[experimental] K2SeO4SbF3 (relative to InSb, for Sb): isomer shift = -4.65 mm/s